Pm is metallic, so its band gap is 0 eV.

Pd3Te is a metallic conductor, and has no band gap.